When CdTl2SnSe4 (α, tetragonal, from X-ray lattice parameters) is measured, the density is 7.144 g/cm³.
Researchers measured Fe(UO2)2(AsO4)2(H2O)8 (P4/nmm, meta-kahlerite, from X-ray cell) and found that its density is 3.83 g/cm³.
When Sm (293 K) is measured, the density is 7.536 g/cm³.
Researchers measured CaBeAsO4(OH) (bergslagite) and found that its density is 3.4 g/cm³.
Researchers measured Na3H(PO3)4 (P21/c) and found that its density is 2.6 g/cm³.
Researchers measured Cu2MgSiS4 (X-ray density, orthorhombic) and found that its density is 3.392 g/cm³.
Researchers measured Pt0.9Ir0.1 and found that its density is 21.61 g/cm³.
Researchers measured PbWO4 (stolzite) and found that its density is 8.12 g/cm³.